{"formula": "CePdSb (hexagonal, 4.2 K)", "source": "lab-measured", "saturation moment per atom [μB]": 0.4}